[measured] KCl: Knoop hardness = 9.3 kgf/mm²
[measured] C (Fd-3m, diamond, 100 g load): Knoop hardness = 8820 kgf/mm²
[measured] YVO4 (300 K): Knoop hardness = 480 kgf/mm²
[measured] C (diamond, type IIa or Ia not clear, printed type a): Knoop hardness = 9000 kgf/mm²
[measured] SrTiO3: Knoop hardness = 600 kgf/mm²
[measured] MoC: Knoop hardness = 1800 kgf/mm²
[measured] SiC: Knoop hardness = 2880 kgf/mm²
[measured] Cu (polycrystal, electrodeposited, acid sulfate bath without additives, coarse columnar, 100 g load): Knoop hardness = 53 kgf/mm²
[measured] C (Fd-3m, diamond, load 0.1 kgf): Knoop hardness = 7575 kgf/mm²
[measured] TaN (hexagonal): Knoop hardness = 1000 kgf/mm²
[measured] ZnS (CVD material): Knoop hardness = 250 kgf/mm²
[measured] ZnS (ceramic, hot pressed): Knoop hardness = 250 kgf/mm²
[measured] AlN (hexagonal, load 1 kgf): Knoop hardness = 1230 kgf/mm²
[measured] CuGaS2: Knoop hardness = 430 kgf/mm²
[measured] Ge30P10S60 (amorphous): Knoop hardness = 185 kgf/mm²
[measured] ZrO2 (fused zirconia, load 0.1 kgf): Knoop hardness = 1500 kgf/mm²
[measured] Al2O3 (100 g load): Knoop hardness = 2200 kgf/mm²
[measured] Cu (polycrystal, electrodeposited, pyrophosphate bath, fine-grained, 100 g load): Knoop hardness = 92 kgf/mm²
[measured] NiAl ((001) face, load-independent value extrapolated from load dependence, along [110]): Knoop hardness = 218.8 kgf/mm²
[measured] SiO2 (amorphous): Knoop hardness = 470 kgf/mm²
[measured] TiB2 (30 g load): Knoop hardness = 3370 kgf/mm²
[measured] TiC ((001) face, along [100], 889 K): Knoop hardness = 980 kgf/mm²
[measured] MgF2 (P42/mnm): Knoop hardness = 576 kgf/mm²
[measured] Ta2C (approximate value): Knoop hardness = 1000 kgf/mm²
[measured] Al2O3 (R-3c, corundum, in the basal plane): Knoop hardness = 1660 kgf/mm²
[measured] GaP: Knoop hardness = 950 kgf/mm²
[measured] TaC (HK 50): Knoop hardness = 1550 kgf/mm²
[measured] Y2O3: Knoop hardness = 700 kgf/mm²
[measured] Al2O3 (100 g load, white fused alumina, 99.53% Al2O3): Knoop hardness = 1965 kgf/mm²
[measured] ZnS (polycrystal, hot-pressed Irtran): Knoop hardness = 355 kgf/mm²
[measured] SiO2 (quartz): Knoop hardness = 1000 kgf/mm²
[measured] Co (10 g load, mechanically polished): Knoop hardness = 324 kgf/mm²